Laboratory data

formula & method & Young's modulus [GPa] \\
\hline
Nb (Im-3m, polycrystal, bcc, recrystallised sheet, 873 K) & experiment & 115 \\
SiC (ceramic, pressureless sintered, B-doped, density 3.10 g/cm3) & experiment & 420 \\
Cu (sheet glued on graphite, 298 K) & experiment & 114 \\
Au (300 K) & experiment & 78.5 \\